Laboratory data

LiInSe2 (at 2300 nm, d24) by measurement -> second-harmonic coefficient 8.2 pm/V
AgGaS2 (at 3390 nm, tetragonal, d36, relative to GaAs) by measurement -> second-harmonic coefficient 14 pm/V
LiInS2 (d33) by measurement -> second-harmonic coefficient 18 pm/V
RbH2PO4 (-42m, d36, fundamental 1064 nm where available) by measurement -> second-harmonic coefficient 0.4 pm/V
MgBaF4 (at 1064 nm, d24, relative to d11 of SiO2) by measurement -> second-harmonic coefficient 0.021 pm/V
Ba2NaNb5O15 (at 1064 nm, d33) by measurement -> second-harmonic coefficient -18 pm/V